Experiments find that Al has a shear modulus of 26.2 GPa.
Experiment gives Sn (I41/amd, β-Sn (white)) a shear modulus of 19.9 GPa.